Measured properties

composition & method & cohesive energy [kcal/mol] \\
\hline
YbS & experiment & 199 \\
C (graphite, enthalpy of sublimation to monatomic gas, 298.16 K) & experiment & 172 \\
Mg (enthalpy of atomisation at 298 K, 298 K) & experiment & 35 \\
V (enthalpy of atomization) & experiment & 123 \\
Cu (enthalpy of formation of gaseous atoms, 298 K) & experiment & 81 \\
Nd (heat of vaporization at 0 K) & experiment & 78 \\
RbH (298 K) & experiment & 83 \\
Pd (heat of atomization, 300 K) & experiment & 91 \\